Values from experiment

## GaSb
Lab-measured results
cohesive energy: 139 kcal/mol

## WC
Lab-measured results
cohesive energy: 376 kcal/mol

## Ge (enthalpy of atomization at 298 K, 298 K)
Lab-measured results
cohesive energy: 90 kcal/mol

## NaBr (298 K)
Lab-measured results
cohesive energy: 140 kcal/mol

## NaBr
Lab-measured results
cohesive energy: 139 kcal/mol

## Np
Lab-measured results
cohesive energy: 109 kcal/mol

## Ge (sublimation enthalpy at 298 K, 298 K)
Lab-measured results
cohesive energy: 92 kcal/mol

## Al (heat of sublimation to monatomic gas at 298 K, 298 K)
Lab-measured results
cohesive energy: 78 kcal/mol

## Tl (heat of sublimation, 0 K)
Lab-measured results
cohesive energy: 43 kcal/mol

## Lu (at 298.15 K or the melting point, whichever is lower)
Lab-measured results
cohesive energy: 102 kcal/mol

## Pb (heat of sublimation to atoms at 25 C, 298 K)
Lab-measured results
cohesive energy: 47 kcal/mol

## Th (enthalpy of atomisation at 298 K, 298 K)
Lab-measured results
cohesive energy: 143 kcal/mol

## Tl (298 K)
Lab-measured results
cohesive energy: 40 kcal/mol

## Cs (heat of atomization at 298 K, 298 K)
Lab-measured results
cohesive energy: 19 kcal/mol

## Zr (sublimation enthalpy at 298 K, 298 K)
Lab-measured results
cohesive energy: 146 kcal/mol

## Na (enthalpy of atomisation at 298 K, 298 K)
Lab-measured results
cohesive energy: 26 kcal/mol